When Mn3AgN is measured, the magnetic order is antiferromagnetic.
Researchers measured TlMnF4(H2O) (collinear) and found that its magnetic order is antiferromagnetic.
When Er0.4Ho0.6Rh4B4 is measured, the magnetic order is ferromagnetic.
Researchers measured Ni2MnGa (cubic Heusler) and found that its magnetic order is ferromagnetic.
Researchers measured EuNi2Ge2 and found that its magnetic order is antiferromagnetic.
Researchers measured CeInAg2 (Fm-3m, L21 type (Heusler)) and found that its magnetic order is antiferromagnetic.
When FeRh (Pm-3m, CsCl (B2), below first-order transition to ferromagnetic state at about 350 K) is measured, the magnetic order is antiferromagnetic.
When NpSb is measured, the magnetic order is antiferromagnetic.
Researchers measured Sr2FeSbO6 (perovskite) and found that its magnetic order is antiferromagnetic.
Researchers measured KCr3(OH)6(SO4)2 (jarosite) and found that its magnetic order is antiferromagnetic.
Researchers measured Sr2CuO2Cl2 (undoped, quasi-2D S=1/2 Heisenberg) and found that its magnetic order is antiferromagnetic.
When MgFe2O4 (Fd-3m, spinel, partially inverted, 10% of Mg on A sites) is measured, the magnetic order is ferrimagnetic.
Researchers measured Mn0.98Fe0.04Ni0.98Ge (Pnma, TiNiSi type, 5 K) and found that its magnetic order is antiferromagnetic.
Researchers measured GdNi and found that its magnetic order is ferromagnetic.
When HoMnO3 (P63cm, hexagonal) is measured, the magnetic order is antiferromagnetic.
Researchers measured Gd2Co14BH3.1 and found that its magnetic order is ferrimagnetic.